Experimental results

Researchers measured KIO4 (greatest principal value) and found that its refractive index is 1.6479.

Researchers measured In2O3 (film, 1.5e+20 carriers per cm³, at 1000 nm, H-doped, annealed at 140 C) and found that its refractive index is 1.88.

Researchers measured RbFe3(SO4)2(OH)6 (at 589 nm, in the basal plane) and found that its refractive index is 1.805.

Researchers measured Nd0.2Y0.8Al3(BO3)4 (at 660 nm, trigonal, in the basal plane) and found that its refractive index is 1.778.

When BaTiO3 (at 633 nm, along c) is measured, the refractive index is 2.37.

Researchers measured PbNb4O11 (at 1064.2 nm, along a, 298 K) and found that its refractive index is 2.2979.

When Cs2Fe(SO4)2(H2O)6 (at 589 nm, monoclinic, greatest principal value) is measured, the refractive index is 1.509.

When KH2PO4 (at 347 nm, in the basal plane, 293 K) is measured, the refractive index is 1.54.

Researchers measured ZrSiO4 (I41/amd, at 589 nm, zircon, synthetic, along c) and found that its refractive index is 2.01.

When SrF2 (polycrystal, cast, infrared) is measured, the refractive index is 1.4.

When AlF3 (film, at 633 nm) is measured, the refractive index is 1.351.

Researchers measured KCl (at 1179 nm, sylvine) and found that its refractive index is 1.478.